Experimental results

Researchers measured Na0.4Ca0.6Al1.6Si2.4O8 (at 589 nm, low-temperature plagioclase (labradorite), least principal value) and found that its refractive index is 1.56.